- CsAl(SO4)2(H2O)12 (298 K): elastic constant C11 (measured) 31.15 GPa
- NiAl (Pm-3m, B2): elastic constant C11 (measured) 211.5 GPa
- LiTaO3 (constant field, 298 K): elastic constant C11 (measured) 229.8 GPa
- TeO2 (paratellurite, 298 K): elastic constant C11 (measured) 55.7 GPa
- Cu (298 K): elastic constant C11 (measured) 167 GPa
- Fe: elastic constant C11 (measured) 238 GPa
- La3Ga5SiO14 (P321, langasite): elastic constant C11 (measured) 189.1 GPa
- AlN: elastic constant C11 (measured) 410 GPa
- Na: elastic constant C11 (measured) 7.6 GPa
- Be3Al2Si6O18 (beryl): elastic constant C11 (measured) 290 GPa
- CuBr: elastic constant C11 (measured) 43.5 GPa
- C (Fd-3m, diamond, 250.2 K): elastic constant C11 (measured) 1080.8 GPa
- CdTe (F-43m, zincblende): elastic constant C11 (measured) 53 GPa
- Ni (cubic, 298 K): elastic constant C11 (measured) 248.1 GPa
- Ti0.615V0.385 (β (bcc)): elastic constant C11 (measured) 148.96 GPa
- LiH (natural Li isotopes, adiabatic, 298 K): elastic constant C11 (measured) 63.6 GPa